Measured properties

formula & method & unit cell \\
\hline
Cd3N2 (cI80) & experiment & a = 10.81 Å \\
CaLiAl2(AlBeSi2)O10(OH)2 (bityite, 2M1 polytype) & experiment & a = 4.98 Å, b = 8.67 Å \\
Ba2MgCoF9 (tetragonal) & experiment & a = 20.631 Å, c = 15.316 Å \\
AgGaGe2Se6 (orthorhombic γ-phase) & experiment & a = 12.53 Å \\